Experimental results

- ThO2 (fluorite, 298 K): Poisson's ratio (experimental) 0.28